Laboratory data

Experiment gives WC (approximate) a melting point of 2850 °C.
Experiment gives K (approximate) a melting point of 62 °C.
Experiments find that Fe0.475Se0.525 (maximum melting point of Fe1-xSe) has a melting point of 1065 °C.
Experiments find that Na2Te6 has a melting point of 436 °C.